Experimental results

| composition | thermal conductivity [W/(m K)], measured |
|---|---|
| Ni0.3Zn0.7Fe2O4 (100 K) | 2.7 |
| Fe3Si (298 K) | 17.2 |